formula & method & bond length [Å] \\
\hline
W0.5N (R-3m, film, δ_R^V, for W-N) & experiment & 2.915 \\